Laboratory data

composition & method & elastic constant C12 [GPa] \\
\hline
TlBr (Pm-3m, CsCl type) & experiment & 15 \\